Values from experiment

- Pt (293 K): thermal conductivity (lab-measured) 70 W/(m K)
- Ir (194 K): thermal conductivity (lab-measured) 162 W/(m K)
- Si3N4 (ceramic, sintered reaction-bonded, coarse Si powder, 2 mol% Y2O3 and 5 mol% MgSiN2 additives): thermal conductivity (lab-measured) 121 W/(m K)
- MgO (ceramic, 99.6% purity, bulk density 3.4 g/cm3): thermal conductivity (lab-measured) 42 W/(m K)